In the laboratory, CdTe (F-43m, zincblende) shows a longitudinal speed of sound of 3.4 km/s.
In the laboratory, Ce (298 K) shows a longitudinal speed of sound of 2.3 km/s.